[experimental] Si (Fd-3m, diamond-type): melting point = 1680 K
[experimental] NiS (α (hexagonal), incongruent): melting point = 1249 K
[experimental] CaAl2Si2O8: melting point = 1823 K
[experimental] Th: melting point = 1999 K
[experimental] H3PO3 (orthorhombic): melting point = 347 K
[experimental] Mg2Pb: melting point = 823 K
[experimental] HI: melting point = 222.4 K
[experimental] CdI2: melting point = 660.15 K
[experimental] Na3Hg2 (incongruent): melting point = 391.7 K
[experimental] CaFe2O4: melting point = 1522 K
[experimental] ScAu (Pm-3m, B2): melting point = 1973 K
[experimental] AuSn: melting point = 692 K
[experimental] Ag (99.9+% pure): melting point = 1234 K
[experimental] ZrBe13 (face-centered cubic): melting point = 2200 K
[experimental] AgCl: melting point = 730.7 K
[experimental] CaWO4 (tetragonal): melting point = 1855 K
[experimental] Pr2Zn3(NO3)12(H2O)24 (congruent, hydrate melting): melting point = 364.7 K
[experimental] CdGeAs2: melting point = 933 K
[experimental] CoK(PO3)3 (congruent): melting point = 1076 K
[experimental] Cu2SnS3 (melting or peritectic decomposition): melting point = 1128 K
[experimental] Ca (Im-3m, β, bcc): melting point = 1112 K
[experimental] SnSe (Pnma, orthorhombic): melting point = 1133 K
[experimental] Tl6SeI4 (P4/mnc): melting point = 710 K
[experimental] AgCN (trigonal): melting point = 623 K